When AlSb (heavy holes) is measured, the hole mass is 0.9 m_e.
Researchers measured Ge (approximate, warped band, heavy holes) and found that its hole mass is 0.34 m_e.
When GaP (cubic (Td), light holes) is measured, the hole mass is 0.2 m_e.
When PbTe (Fm-3m, rock-salt, longitudinal) is measured, the hole mass is 0.28 m_e.
When GaAs (298 K) is measured, the hole mass is 0.54 m_e.
Researchers measured Hg0.839Cd0.161Te (heavy holes) and found that its hole mass is 0.28 m_e.
When Mg2Si (Fm-3m, antifluorite) is measured, the hole mass is 0.9 m_e.
When Si (spherical average, heavy holes) is measured, the hole mass is 0.49 m_e.
When InP (zincblende, heavy holes, 300 K) is measured, the hole mass is 0.56 m_e.
When PbTe (curvature mass of one valley, longitudinal, 298 K) is measured, the hole mass is 0.27 m_e.
Researchers measured CdTe (magnetic field along <100>, mass in plane normal to field, light holes) and found that its hole mass is 0.13 m_e.
When Ge (magnetic field parallel to [111], light holes, 4 K) is measured, the hole mass is 0.0426 m_e.
Researchers measured GaN (P63mc, wurtzite, crystal-field split-off hole, in the basal plane) and found that its hole mass is 0.68 m_e.
Researchers measured InP (n-type, light holes) and found that its hole mass is 0.12 m_e.
When GaAs (light holes) is measured, the hole mass is 0.076 m_e.
Researchers measured GaAs (along [100], light holes) and found that its hole mass is 0.082 m_e.
When AgBr (Fm-3m) is measured, the hole mass is 1.1 m_e.
When Te (density-of-states) is measured, the hole mass is 0.19 m_e.
When ZnSe (zincblende) is measured, the hole mass is 0.6 m_e.
When GaSb (F-43m, zincblende, light holes, 295 K) is measured, the hole mass is 0.05 m_e.
When PbS (Fm-3m, halite, density-of-states) is measured, the hole mass is 0.1 m_e.